Reported measurements

Measurements on Nb (Im-3m, A2) yield a Young's modulus of 108 GPa. Measurements on ZrO2 (ceramic, typical biomaterial ceramic) yield a Young's modulus of 220 GPa. By experiment, one obtains for B4C (whisker, along its axis) a Young's modulus of 450 GPa. By experiment, one obtains for Li0.175Zn0.65Fe2.175O4 (ceramic, spinel, porous sintered sample, density 4.50 g/cm3) a Young's modulus of 113 GPa. By experiment, one obtains for Na (bcc, along [110]) a Young's modulus of 5.5 GPa. Measurements on Cu (derived from tabulated single-crystal compliances, along [110]) yield a Young's modulus of 130 GPa. By experiment, one obtains for Ir (Fm-3m, fcc) a Young's modulus of 520 GPa. By experiment, one obtains for BeO (ceramic, typical value, 773 K) a Young's modulus of 365 GPa. By experiment, one obtains for In (electrodeposit) a Young's modulus of 10.8 GPa. Measurements on SiC (polycrystal, α, sublimed, 99.3% dense, 2000 um grains, 298 K) yield a Young's modulus of 476 GPa. By experiment, one obtains for BN (ceramic, hexagonal, hot-pressed, parallel to pressing direction, 973 K) a Young's modulus of 10.3 GPa. Measurements on Ge (Fd-3m, diamond, in the (111) plane) yield a Young's modulus of 137.1 GPa. Measurements on Te (hexagonal) yield a Young's modulus of 41.16 GPa. By experiment, one obtains for Ti (hcp) a Young's modulus of 118 GPa. Measurements on Zr yield a Young's modulus of 93 GPa. Measurements on Pr (polycrystal, 298 K) yield a Young's modulus of 37 GPa. Measurements on B4C (ceramic, rhombohedral, hot pressed) yield a Young's modulus of 450 GPa. Measurements on Al2O3 (ceramic, typical engineering ceramic) yield a Young's modulus of 380 GPa. By experiment, one obtains for MgO (polycrystal, Irtran 5, hot-pressed, 298 K) a Young's modulus of 332.1 GPa. By experiment, one obtains for Zr a Young's modulus of 94.1 GPa. Measurements on Si3N4 (ceramic, hot-pressed) yield a Young's modulus of 317 GPa. By experiment, one obtains for C (polycrystal, graphite, ca. 5% porosity) a Young's modulus of 9 GPa. By experiment, one obtains for SiC (ceramic, sintered with Al2O3 additive, high-purity beta-SiC powder, 1273 K) a Young's modulus of 405 GPa. By experiment, one obtains for Al2O3 ((111) face, sapphire) a Young's modulus of 433 GPa.